Values from experiment

Si ((111) face, virgin surface, 100 uN load, about 7 nm depth) was studied experimentally, and its nanoindentation hardness equals 11.7 GPa.